Reported measurements

As measured, CrB4 (orthorhombic, Immm) is found to have a unit cell of a = 4.744 Å, b = 5.477 Å, c = 2.866 Å.
Na2MnF6 (powder, hexagonal) was studied experimentally, and its unit cell equals a = 9.03 Å, c = 5.15 Å.